Measured properties

[measured] MnIn0.3Cr1.7S4 (Fd-3m, spinel): saturation moment per atom = 0.121 μB
[measured] EuFe4As12 (Im-3, filled skutterudite, at 1 T, 2 K): saturation moment per atom = 0.265 μB